Values from experiment

Experiments find that Pd (Fm-3m, fcc, dilute tritium, for T) has an activation energy of diffusion of 186 meV.